Values from experiment

- Ca (α, fcc, for Ca-Ca, 291 K): bond length (experimental) 3.9 Å
- Rb6O (P63/m, mean, Rb coordinated by two O, for Rb-O): bond length (experimental) 2.8 Å
- Na2Se (for Na-Se): bond length (experimental) 3 Å
- Mg1.8Fe0.2SiO4 (Pnma, olivine, mean of SiO4 tetrahedron, for Si-O): bond length (experimental) 1.6 Å
- Pr2Si2O7 (RE Di G, mean over 8-coordinated Pr site, first site, for Pr-O): bond length (experimental) 2.6 Å
- Th(NO3)4(H2O)5 (N-O(1'), metal-coordinated oxygen of one nitrate, for N-O): bond length (experimental) 1.3 Å
- Rb2Ti6O13 (Na2Ti6O13 type, mean of 8 distances, for Rb-O): bond length (experimental) 2.9 Å
- EuMg5 (P63/mmc, shortest, Mg(3)-Mg(4), for Mg-Mg): bond length (experimental) 3 Å
- Te2O4(HNO3) (shortest equatorial bond, for Te-O): bond length (experimental) 1.9 Å
- MgTe (P63mc, wurtzite, for Mg-Te): bond length (experimental) 2.8 Å
- CsCdBr3 (P63mc, three shorter bonds of distorted octahedron, for Cd-Br): bond length (experimental) 2.8 Å
- CrO2 (P42/mnm, C4, shortest metal-metal distance, not metal-oxygen, for Cr-Cr): bond length (experimental) 2.9 Å
- CsI3 (Pnma, shorter bond, I(1)-I(2), for I-I): bond length (experimental) 2.8 Å
- K2Cu(SO4)2(H2O)6 (Tutton salt, Cu-O(7), intermediate bond, for Cu-O, 298 K): bond length (experimental) 2.1 Å
- SiO2 (amorphous, for Si-O, 298 K): bond length (experimental) 1.6 Å
- KNO3 (II, N-O(2), uncorrected for thermal motion, for N-O, 298 K): bond length (experimental) 1.2 Å
- KF (for K-F): bond length (experimental) 2.7 Å
- S (Pbcn, cyclo-S20, orthorhombic, mean over the ring, for S-S): bond length (experimental) 2 Å
- H2O (Pn-3m, ice VII, data reduced to 1 atm, for O-O, 110 K): bond length (experimental) 3 Å
- GaS (hexagonal layer structure, for Ga-Ga): bond length (experimental) 2.5 Å
- MnCoSi (Pnma, TiNiSi type, approximate, shortest Mn-Mn distance d1, for Mn-Mn): bond length (experimental) 3.1 Å
- Be2C (antifluorite, for Be-C): bond length (experimental) 1.9 Å
- K3Cr(CN)3(O2)2 (P2/c, monoclinic, within peroxide group, for O-O): bond length (experimental) 1.4 Å
- CsH3(SO4)2 (mean S-O to non-hydroxyl oxygen, H2SO4 unit, for S-O): bond length (experimental) 1.4 Å
- Cu(H2O)4TiF6 (P21/c, longest of three inequivalent Ti-F distances, for Ti-F): bond length (experimental) 1.9 Å
- NaNO2 (Immm, I, for N-O, 458 K): bond length (experimental) 1.2 Å
- CaMoO4 (I41/a, powder, scheelite, shorter of two Ca-O distances, for Ca-O, 1273 K): bond length (experimental) 2.5 Å
- CuO (C2/c, tenorite, for Cu-O): bond length (experimental) 1.9 Å
- La0.977Mn0.977O3 (Pnma, orthorhombic perovskite, shortest of three Mn-O distances, for Mn-O, 300 K): bond length (experimental) 2 Å
- Al0.015V0.985O2 (T (triclinic), short distance in V(2) chain, for V-V, 173 K): bond length (experimental) 2.7 Å
- Cs (for Cs-Cs): bond length (experimental) 5.3 Å
- Mg28Ge10O48 (Pbam, Ge(3)-O(6), tetrahedral Ge, for Ge-O): bond length (experimental) 1.8 Å